Values from experiment

GaN (P63mc, film, wurtzite, A1) by measurement -> zone-centre LO phonon 739 cm⁻¹
CdSe (P63mc, wurtzite) by measurement -> zone-centre LO phonon 217 cm⁻¹
LiF (Fm-3m, rock-salt) by measurement -> zone-centre LO phonon 663 cm⁻¹
NH4Cl (solid) by measurement -> zone-centre LO phonon 275 cm⁻¹
GaN (P63mc, film, wurtzite, E1, heteroepitaxial, residual stress) by measurement -> zone-centre LO phonon 741 cm⁻¹
ZnSe (F-43m, zincblende, 300 K) by measurement -> zone-centre LO phonon 253 cm⁻¹
GaN (α, A1, along c) by measurement -> zone-centre LO phonon 740.05 cm⁻¹
InAs (298 K) by measurement -> zone-centre LO phonon 241 cm⁻¹